Values from experiment

Task: give the experimental result for Ce (polycrystal).
Answer: work function 2.7 eV

Q: What work function has been measured for ZnO (film, film grown by atomic layer deposition)?
A: 4.85 eV.